HgMg is a metal (Eg = 0 eV). Li₂HgSnSe₄ is a semiconductor whose band gap is around 1.93 eV.